Laboratory data

Experiments find that Eu2(SO4)3(H2O)8 (cell setting with beta 102.2 deg) has a unit cell of a = 13.57 Å, b = 6.78 Å, c = 18.33 Å. Experiments find that C70WCl6 (stage 5 graphite intercalation compound, c-axis identity period (layer repeat)) has a unit cell of c = 23.02 Å. Experiments find that Pd2MnSb (Fm-3m, L2_1) has a unit cell of a = 6.43 Å. Experiments find that RbV(HPO4)2 (α) has a unit cell of a = 8.83 Å, b = 9.45 Å, c = 7.19 Å. Experiments find that Pr0.36Ca0.64MnO3 (polycrystal) has a unit cell of a = 5.37 Å, b = 5.37 Å, c = 7.58 Å. Experiment gives LiMn2O4 (Fd-3m, powder, spinel, main phase of nominal Li1.02Mn2O4 sample) a unit cell of a = 8.24 Å. Experiment gives CeVO3 (orthorhombic, Pnma setting) a unit cell of a = 5.54 Å, b = 7.79 Å, c = 5.5 Å. Experiments find that CuCl (F-43m, nantokite, zincblende) has a unit cell of a = 5.42 Å.